Bandgap
- Ba3GeTeS4: 2.5 eV
- barium titanium oxide: 3.22 eV